Measured properties

By experiment, one obtains for InSb (at 632 nm, 298 K) an extinction coefficient of 1.8. Measurements on SiO2 (amorphous, at 6000 nm, fused quartz) yield an extinction coefficient of 0.0055. Measurements on Pt (at 200 nm, 298 K) yield an extinction coefficient of 1.4. Measurements on Ag (at 600 nm) yield an extinction coefficient of 3.8. Measurements on NiSi (film, at 213.8 nm, polycrystalline film) yield an extinction coefficient of 1.6. Measurements on Ru (at 488 nm, in the basal plane) yield an extinction coefficient of 4.7. Measurements on PbTe (at 12200 nm) yield an extinction coefficient of 0.0092. Measurements on Au (film, at 3140 nm, electrolytically deposited) yield an extinction coefficient of 19. By experiment, one obtains for InP (at 317.9 nm, 245 K) an extinction coefficient of 1.7. By experiment, one obtains for Al (at 700 nm) an extinction coefficient of 8.3. Measurements on Ag (at 1550 nm) yield an extinction coefficient of 11. By experiment, one obtains for Cu (film, at 600 nm, evaporated) an extinction coefficient of 3. By experiment, one obtains for TiSi2 (at 193.7 nm, C54, along b) an extinction coefficient of 1.9. By experiment, one obtains for Au (at 550 nm) an extinction coefficient of 2.3. By experiment, one obtains for CdS (at 633 nm, in the basal plane) an extinction coefficient of 0.01. By experiment, one obtains for Ni (at 1000 nm, bulk sample) an extinction coefficient of 5.3. By experiment, one obtains for Ni (film, at 2.742 nm) an extinction coefficient of 0.001. Measurements on Cu (at 950 nm, 293 K) yield an extinction coefficient of 6.2. By experiment, one obtains for Pt (film, at 4650 nm, sputtered) an extinction coefficient of 16. By experiment, one obtains for Ti (film, at 650 nm) an extinction coefficient of 3.6. By experiment, one obtains for Cu2ZnSnS4 (at 400 nm, 300 K) an extinction coefficient of 0.59. Measurements on Ag (at 633 nm) yield an extinction coefficient of 4. By experiment, one obtains for Cr (film, at 397 nm) an extinction coefficient of 2.8. Measurements on Mo (at 4592 nm) yield an extinction coefficient of 27. Measurements on Pd (film, at 1610 nm) yield an extinction coefficient of 8.6. By experiment, one obtains for Pt (at 441 nm) an extinction coefficient of 3.2. By experiment, one obtains for Cs (film, at 253.6 nm) an extinction coefficient of 0.14. By experiment, one obtains for Al (at 632.8 nm) an extinction coefficient of 7.3. Measurements on Mn (at 406 nm) yield an extinction coefficient of 2.5. Measurements on Cu (at 580 nm) yield an extinction coefficient of 3. By experiment, one obtains for C (at 600 nm, graphite, in the basal plane, 298 K) an extinction coefficient of 1.6. By experiment, one obtains for Mn (at 4762 nm) an extinction coefficient of 6.7.